Experimental results

- LiAlSi5O12 (solid solution with quartz, mean linear): linear thermal expansion coefficient (lab-measured) 0.5 10⁻⁶/K
- SiO2 (β2 tridymite, mean from 25 C, spans phase transitions, 298 to 1273 K): linear thermal expansion coefficient (lab-measured) 10.45 10⁻⁶/K
- Er (P63/mmc, polycrystal, hcp): linear thermal expansion coefficient (lab-measured) 10.8 10⁻⁶/K
- W (SRM 737, 293 K): linear thermal expansion coefficient (lab-measured) 4.42 10⁻⁶/K
- Pr (in the basal plane, 293 K): linear thermal expansion coefficient (lab-measured) 4 10⁻⁶/K
- Nb (298 K): linear thermal expansion coefficient (lab-measured) 7.1 10⁻⁶/K
- Ce0.8Sm0.2O1.9 (323 to 1173 K): linear thermal expansion coefficient (lab-measured) 13.3 10⁻⁶/K
- W (273 to 1548 K): linear thermal expansion coefficient (lab-measured) 4.9 10⁻⁶/K
- Ni67Al25Co8 (1273 to 1473 K): linear thermal expansion coefficient (lab-measured) 15.9 10⁻⁶/K
- P (cubic): linear thermal expansion coefficient (lab-measured) 126 10⁻⁶/K
- ZnS (standard grade, 273 K): linear thermal expansion coefficient (lab-measured) 6.6 10⁻⁶/K
- Te (polycrystal, 273 to 373 K): linear thermal expansion coefficient (lab-measured) 18.2 10⁻⁶/K
- Be (polycrystal, hot pressed, 298 K): linear thermal expansion coefficient (lab-measured) 11.3 10⁻⁶/K
- Bi (rhombohedral): linear thermal expansion coefficient (lab-measured) 12.4 10⁻⁶/K
- LiIO3 (P63, along c): linear thermal expansion coefficient (lab-measured) 48 10⁻⁶/K
- Bi (500 K): linear thermal expansion coefficient (lab-measured) 13.5 10⁻⁶/K